formula, source, unit cell
BaHPO4 (orthorhombic), experimental, "a = 4.61 Å, b = 14.08 Å, c = 17.1 Å"